Values from experiment

compound & method & activation energy of diffusion [kJ/mol] \\
\hline
Fe0.96Zn0.04 (interdiffusion, for Zn, 1068 to 1169 K) & experiment & 247.5 \\